Reported measurements

Ti2O3 (R-3c, corundum type) | experimental | density 4486 kg/m³